Reported measurements

compound & method & unit cell \\
\hline
Ba3ZnTa2O9 (ceramic, perovskite, sintered 1350 C, 120 h) & experiment & a = 5.779 Å, c = 7.108 Å \\
SmPdP (P63/mmc, Ni2In type) & experiment & a = 4.198 Å, c = 7.576 Å \\
Ga(PO3)3 (monoclinic) & experiment & a = 8.293 Å, b = 15.196 Å, c = 6.188 Å \\
NbC (Fm-3m, powder, NaCl type, 301 K) & experiment & a = 4.471 Å \\